composition, source, unit cell
NaCu2(OH)(H2O)(SO4)2 (natrochalcite), lab-measured, "a = 8.809 Å, b = 6.187 Å, c = 7.509 Å"
"K2PtCl3F3 (powder, orthorhombic)", lab-measured, "a = 7.58 Å, b = 9.7 Å, c = 7.8 Å"
"Ga3NiPr (powder, CeGa3Pt type)", lab-measured, "a = 5.952 Å, b = 6.005 Å, c = 10.249 Å"
CaHAsO4(H2O) (haidingerite), lab-measured, "a = 6.904 Å, b = 16.161 Å, c = 7.935 Å"
"CrI2 (CrI2(I), monoclinic)", lab-measured, "a = 7.545 Å, b = 3.929 Å, c = 7.505 Å"
Cu2MnSnS4 (tetragonal), lab-measured, a = 5.548 Å
Cu0.1PbMo6S8, lab-measured, "a = 9.25 Å, c = 11.48 Å"
Mn3Ga (tetragonal), lab-measured, "a = 3.91 Å, c = 7.1 Å"
"LaCrO3 (GdFeO3 type, Pbnm setting)", lab-measured, "a = 5.516 Å, b = 5.479 Å, c = 7.762 Å"
"KNbO3 (Pm-3m, cubic perovskite)", lab-measured, a = 4.021 Å
DyNiGe3 (SmNiGe3 type), lab-measured, "a = 21.43 Å, b = 4.054 Å, c = 4.042 Å"
"UTeN (P4/nmm, PbFCl type)", lab-measured, "a = 3.958 Å, c = 7.63 Å"
HfTe2 (octahedral coordination), lab-measured, "a = 3.949 Å, c = 6.651 Å"
"Tb2O2SO4 (powder, orthorhombic)", lab-measured, b = 4.038 Å
NaHC2 (tetragonal), lab-measured, "a = 5.411 Å, c = 8.166 Å"
"Ti0.825Ru0.175 (Im-3m, β (bcc))", lab-measured, a = 3.196 Å
"La0.8Sr0.2Fe0.7Ni0.3O3 (powder, orthorhombic perovskite)", lab-measured, "a = 5.53 Å, b = 7.775 Å, c = 5.486 Å"
"Bi2Sr2CaCu2O8 (Bi-2212, average structure of incommensurate modulated crystal)", lab-measured, "a = 5.39 Å, b = 5.4 Å, c = 30.6 Å"
Sr(Zn0.33Ta0.67)O3 (hexagonal ordered Ba(Sr0.33Ta0.67)O3 type), lab-measured, "a = 5.664 Å, c = 6.951 Å"
"W0.95Re0.05 (Im-3m, A2 (bcc))", lab-measured, a = 3.16 Å
"K0.5Na0.5NbO3 (ceramic, perovskite, monoclinic cell)", lab-measured, "a = 3.999 Å, b = 3.942 Å, c = 4.002 Å"
"Cu0.9Si0.05Ge0.05 (Fm-3m, fcc α solid solution)", lab-measured, a = 3.635 Å
"Ni2As2O7 (powder, β, thortveitite type, β-form, not the room-temperature α-form)", lab-measured, "a = 6.539 Å, b = 8.501 Å, c = 4.744 Å"
"Ba(Ca0.5Te0.5)O3 (Fm-3m, (NH4)3FeF6 type)", lab-measured, a = 8.393 Å